CdPb2Bi4S9 (total, n-type, 775 K) | experimental | thermal conductivity 0.53 W/(m K)
Yb (polycrystal, resistivity ratio 4.9, 80 K) | experimental | thermal conductivity 10 W/(m K)
Si3N4 (bulk) | experimental | thermal conductivity 10 W/(m K)
Pb (Fm-3m, fcc, 99.94% Pb, copper-bearing, 273 K) | experimental | thermal conductivity 34.67 W/(m K)
CrB2 (hexagonal, 298 K) | experimental | thermal conductivity 31.8 W/(m K)
Si3N4 | experimental | thermal conductivity 20.9 W/(m K)
W (Im-3m, bcc) | experimental | thermal conductivity 175 W/(m K)
SiC (mirror substrate grade, density 3.05 g/cm3) | experimental | thermal conductivity 185 W/(m K)
Au (annealed, 273 to 373 K) | experimental | thermal conductivity 293 W/(m K)
BN (hexagonal, pyrolytic BN, along c, 273 K) | experimental | thermal conductivity 1.46 W/(m K)
Ag (polycrystal, as-cast) | experimental | thermal conductivity 429 W/(m K)
H2 (solid, para with 0.5% ortho, 3 K) | experimental | thermal conductivity 150 W/(m K)
Al2O3 (ceramic, corrected to zero porosity, 873 K) | experimental | thermal conductivity 9.13 W/(m K)
SiO2 (quartz, in the basal plane, 195 K) | experimental | thermal conductivity 10.4 W/(m K)
Al2SiO5 (sillimanite, 293 K) | experimental | thermal conductivity 9.1 W/(m K)
Al6Si2O13 (Pbam, mullite, 293 K) | experimental | thermal conductivity 6.07 W/(m K)
Sr0.25Ba0.75Nb2O6 (298 K) | experimental | thermal conductivity 1.98 W/(m K)
Tl (194 K) | experimental | thermal conductivity 49 W/(m K)
NiO (compact, 700 K) | experimental | thermal conductivity 6.28 W/(m K)
InSb (7e+13 carriers per cm³, n-type, 150 K) | experimental | thermal conductivity 42 W/(m K)
Ni (fcc, 573 K) | experimental | thermal conductivity 64 W/(m K)
Au (99.9%, cold-drawn wire, 100 K) | experimental | thermal conductivity 310 W/(m K)
C (polycrystal, diamond, HPHT synthetic, 298 K) | experimental | thermal conductivity 550 W/(m K)
Fe (electrolytic iron reference standard) | experimental | thermal conductivity 76.8 W/(m K)